According to lab measurements, CaCO3 (eps33 component, at 94 GHz, along c, 298 K) has a static permittivity of 8.31.

According to lab measurements, SrLa4Ti4O15 (at microwave frequency) has a static permittivity of 43.8.

According to lab measurements, (K0.475Na0.475Li0.05)(Nb0.92Ta0.05Sb0.03)O3 (ceramic, with 0.4 wt% CeO2 and 0.4 wt% MnO2 added) has a static permittivity of 1150.

In the laboratory, Sb2S3 (along c) shows a static permittivity of 180.

According to lab measurements, Al18B4O33 has a static permittivity of 5.6.

In the laboratory, Sr0.15Ba0.85Yb0.5Ta0.5O3 (ceramic, at microwave (GHz) frequency) shows a static permittivity of 31.

In the laboratory, MgFe2O4 (ceramic, at 6.6 cm wavelength, sintered at 1200 °C, slowly cooled) shows a static permittivity of 8.53.

According to lab measurements, FeCO3 (siderite, at 75 cm wavelength, along c) has a static permittivity of 6.9.

According to lab measurements, TlI (low temperature) has a static permittivity of 21.

According to lab measurements, AlN has a static permittivity of 9.66.

According to lab measurements, Cs2CO3 (at 0.2 MHz, 291 K) has a static permittivity of 6.53.

In the laboratory, GaSe (ε, in the basal plane) shows a static permittivity of 9.54.